Laboratory data

RbMnFe(CN)6 (low-temperature phase, 2p3/2, for Fe) by measurement -> core-level binding energy 708.8 eV
CaWO4 (I41/a, scheelite, Ca 2p, C 1s at 284.8 eV, for Ca) by measurement -> core-level binding energy 346.86 eV
Pt0.2Au0.8 (4d5/2, for Au) by measurement -> core-level binding energy 335 eV
ZnO (3s, for Zn) by measurement -> core-level binding energy 138 eV
Po (5s, for Po) by measurement -> core-level binding energy 177 eV
Rh2O3 (Rh 3d5/2, for Rh) by measurement -> core-level binding energy 308.5 eV
GaN (1s, average composition Ga0.95N, for N) by measurement -> core-level binding energy 397.5 eV
Ta2O5 (4f, ionization energy from vacuum level, higher-energy peak, for Ta) by measurement -> core-level binding energy 35.1 eV
Cu2ZnSn(S0.3Se0.7)4 (2p3/2, for Cu) by measurement -> core-level binding energy 933.1 eV
CrF3 (β, Cr 2p3/2, for Cr) by measurement -> core-level binding energy 579.8 eV
V2O5 (Pmmn, film, orthorhombic, 2p1/2, for V) by measurement -> core-level binding energy 524.5 eV
B2O3 (O 1s, average of database entries, for O) by measurement -> core-level binding energy 533.1 eV
B2O3 (1s, referenced to C 1s at 285.0 eV, for O) by measurement -> core-level binding energy 533.2 eV
Mo2Cl10 (Mo 3d5/2, for Mo) by measurement -> core-level binding energy 231.2 eV
Dy (4d5/2, for Dy) by measurement -> core-level binding energy 153.6 eV
Ti2InC (3d, for In) by measurement -> core-level binding energy 443.6 eV